Laboratory data

- EuTiO3 (Pm-3m, cubic perovskite, bulk, unstrained): magnetic order (experimental) antiferromagnetic
- Co (α): magnetic order (experimental) ferromagnetic